Experimental results

## BaPb0.75Bi0.25O3 (ceramic, approximate, zero resistance)
Measured results
superconducting temperature: 12 K

## SrTiO3 (1e+20 carriers per cm³)
Measured results
superconducting temperature: 0.47 K

## Nb3Rh0.02Pt0.98 (Pm-3n, Cr3Si type)
Measured results
superconducting temperature: 9.6 K

## FeSe (tetragonal, onset)
Measured results
superconducting temperature: 13 K